compound	ferroelectric Curie temperature (experimental) [°C]
Pb0.94Sr0.06Ti0.47Zr0.53O3 (ceramic)	328